| compound | refractive index, measured |
|---|---|
| ZrO2 (film, visible range, approximate) | 2.05 |
| MgZnF4 (at 589 nm, along c) | 1.41 |
| ZnO (powder, average over directions) | 2 |
| (NH4)6Ce(SO4)5(H2O)3 (at 589 nm, greatest principal value) | 1.579 |
| KCl (at 61.08 nm) | 0.926 |
| Bi12TiO20 (I23, γ, bcc sillenite) | 2.5619 |
| CaAl2Si2O8 (at 589 nm, anorthite, synthetic, least principal value) | 1.575 |
| Na2TiF6 (at 589 nm, hexagonal, along c) | 1.412 |
| CsICl2 (R-3m, at 589 nm, in the basal plane) | 1.611 |
| GeO2 (hexagonal, in the basal plane) | 1.695 |
| NaCl (Fm-3m, at 1179 nm, rock salt) | 1.53 |
| NaCl (Fm-3m, rock salt) | 1.5313 |
| Al7(BO3)(SiO4)3O3 (at 589 nm, dumortierite, natural massive gem material, greatest principal value) | 1.689 |
| BaTiO3 (at 630 nm, uniaxial polymorph, along c) | 2.364 |
| Ca9B26O34(OH)24Cl4(H2O)13 (P1, at 589 nm, pringleite, greatest principal value) | 1.57 |
| Ba2NaNb5O15 (at 457.9 nm, orthorhombic, middle principal value, 298 K) | 2.4266 |
| Na2B4O7(H2O)10 (C2/c, at 589 nm, borax, least principal value) | 1.4466 |
| AgGaS2 (at 1060 nm, in the basal plane) | 2.46 |
| Na3MnPO4CO3 (at 589 nm, middle principal value) | 1.563 |
| SiO2 (amorphous, at 405 nm, synthetic fused silica, HPFS 7980) | 1.4696 |
| NaF (at 193 nm, 298 K) | 1.3854 |
| Al4(PO4)3(OH)3 (at 589 nm, trolleite, middle principal value) | 1.639 |
| GaN (P63mc, at 360 nm, wurtzite, close to bandgap wavelength) | 2.6 |
| Na2CO3(H2O)10 (at 589 nm, monoclinic) | 1.425 |